Laboratory data

According to lab measurements, Ag3AuSe2 (at 420 nm, fischesserite) has a reflectance of 33.4 %. According to lab measurements, PbBi2S4 (Pnma, at 640 nm, galenobismutite, R1, polished section) has a reflectance of 44.4 %.